Band gap
- Cu2CdGeSe4: 1.2 eV
- ZrSe2: 1.2 eV